Laboratory data

As measured, Ru is found to have a Young's modulus of 413 GPa.

As measured, Al (film, sputtered, 0.2 um thick) is found to have a Young's modulus of 70 GPa.